{"formula": "Ag8GeS6 (at 580 nm, argyrodite, orthorhombic, natural mineral, may contain Sn)", "source": "experimental", "reflectance [%]": 24.8}
{"formula": "PbSO4 (at 22000 nm, anglesite, along a)", "source": "experimental", "reflectance [%]": 8.84}
{"formula": "FeSb2S4 (at 400 nm, berthierite, R2, polished section)", "source": "experimental", "reflectance [%]": 43}
{"formula": "K3Fe10S14 (I4/mmm, at 400 nm, bartonite, R1 polarisation, natural mineral)", "source": "experimental", "reflectance [%]": 21.7}